When Co9S8 (Fm-3m, actual composition Co8.85S8, for Co-S) is measured, the bond length is 2.127 Å.

When Sn (shorter of two distances, listed as at melting point, for Sn-Sn) is measured, the bond length is 3.02 Å.

When Ca1.54Mn1.46Fe(PO4)3 (mean of P2 tetrahedron, for P-O) is measured, the bond length is 1.538 Å.

When CaZn2(OH)6(H2O)2 (average over the Zn(OH)4 tetrahedron, for Zn-O) is measured, the bond length is 1.9 Å.

When SrBe0.75Ge1.25 (P6/mmm, AlB2 type, mixed Be/X site, for Be-Ge) is measured, the bond length is 2.36 Å.

Researchers measured K2PtCl4 (tetragonal, for Pt-Cl) and found that its bond length is 2.33 Å.

Researchers measured CdS (F-43m, sphalerite (B3), for Cd-S) and found that its bond length is 2.528 Å.

When NaAlSi3O8 (high albite, mean over T2O tetrahedron, disordered Si/Al, for (Si,Al)-O) is measured, the bond length is 1.641 Å.

Researchers measured Al0.015V0.985O2 (T (triclinic), average, V(1) site, for V-O, 298 K) and found that its bond length is 1.934 Å.

When NaV2(PO4)3 (R-3c, NASICON, rhombohedral, three longer bonds of distorted VO6, for V-O) is measured, the bond length is 1.95 Å.

Researchers measured ZnPr (Pm-3m, CsCl type, for Zn-Pr) and found that its bond length is 3.18 Å.

When H2O (P63/mmc, ice Ih, average hydrogen-bonded O...O distance, for O-O, 80 K) is measured, the bond length is 2.751 Å.

When SO3 (chain polymorph, shared in-chain oxygen, for S-O) is measured, the bond length is 1.61 Å.

Researchers measured Ba6Ti17O40 (C2/c, average around Ti(11) site, for Ti-O) and found that its bond length is 1.986 Å.

When CdPr (Pm-3m, CsCl type, for Cd-Pr) is measured, the bond length is 3.31 Å.

When Ni2P2O7 (δ, mean over all PO4 tetrahedra, for P-O) is measured, the bond length is 1.53 Å.

When P(CN)3 (I-42d, mean, for C-N) is measured, the bond length is 1.15 Å.

Researchers measured CoTe2 (CdX2 type (layered), for Co-Te) and found that its bond length is 2.565 Å.

When Sc3FeC4 (for Fe-C) is measured, the bond length is 2.1074 Å.

When BaO (for Ba-O) is measured, the bond length is 2.761 Å.

Researchers measured Li2NbF6 (P-31m, powder, Li2ZrF6 type, for Li-F) and found that its bond length is 2 Å.

Researchers measured Cd4S(Be3Ge3O12) (helvite, for Cd-S) and found that its bond length is 2.508 Å.

Researchers measured BaSi (Cmcm, CrB type, for Si-Si) and found that its bond length is 2.51 Å.

When V4O7 (Magnéli, insulating phase, V2-V4 sites, insulating phase, for V-V, 120 K) is measured, the bond length is 2.83 Å.

When Cs2Pt(CN)4(FHF)0.38 (body-centered tetragonal, for Pt-Pt, along c) is measured, the bond length is 2.83 Å.

Researchers measured SiC (same value for zincblende and wurtzite forms, for Si-C) and found that its bond length is 1.89 Å.

When BaS (Fm-3m, NaCl type, for Ba-S) is measured, the bond length is 3.18 Å.

Researchers measured NaClO3 (P213, no libration correction, for Cl-O) and found that its bond length is 1.485 Å.

Researchers measured Cs2Pt(CN)4(FHF)0.23 (I4/mcm, for Pt-Pt, 298 K) and found that its bond length is 2.872 Å.

When UCr2Si2 (I4/mmm, ThCr2Si2 type, for U-Cr) is measured, the bond length is 3.274 Å.

When NaNH4SeO4(H2O)2 (II, Se(I)-O1, for Se-O, 148 K) is measured, the bond length is 1.625 Å.

Researchers measured LiCrS2 (NiAs superstructure, cation-cation distance across shared octahedron face, for Li-Cr) and found that its bond length is 3.01 Å.